Experiment gives F2 (α) a density of 1.97 g/cm³.